Laboratory data

Experiments find that SiC (P63mc, 4H, donor, hexagonal site, for N) has a defect level below the conduction band of 50 meV. Experiments find that SiC (F-43m, 3C, donor, C site, for N) has a defect level below the conduction band of 54 meV. Experiment gives GaAs (donor on Ga site, ground state, for Si) a defect level below the conduction band of 5.8 meV. Experiment gives Ge (donor, +/0, substitutional, for As) a defect level below the conduction band of 14 meV. Experiments find that SiC (F-43m, film, 3C, donor, from close-pair spectra, for N) has a defect level below the conduction band of 54 meV. Experiment gives Ge (substitutional donor, for P) a defect level below the conduction band of 13 meV. Experiments find that Si (interstitial double donor, neutral Mg0, approximate, for Mg) has a defect level below the conduction band of 107 meV. Experiments find that CdTe (shallow donor, for In) has a defect level below the conduction band of 14 meV. Experiments find that Ge (donor, substitutional, at liquid-helium temperature, for P) has a defect level below the conduction band of 13 meV. Experiments find that Ga2O3 (C2/m, film, β, donor, Ge concentration 6.5e16 cm-3, for Ge) has a defect level below the conduction band of 28 meV. Experiments find that Ge (double donor, +/++ transition, helium-like configuration, approximate, for oxygen-related thermal donor) has a defect level below the conduction band of 40 meV. Experiment gives Si (double donor, +/2+, for thermal donor E) a defect level below the conduction band of 133 meV. Experiments find that SiC (P63mc, 6H, h site, tentative identification, for C vacancy) has a defect level below the conduction band of 490 meV. Experiments find that SiC (F-43m, 3C, donor, C site, for N) has a defect level below the conduction band of 54 meV. Experiment gives SiC (6H, donor, h site, for N) a defect level below the conduction band of 81 meV. Experiments find that SnO2 (double donor, shallower level, ND = 3.5e15 cm-3, for O vacancy) has a defect level below the conduction band of 35 meV.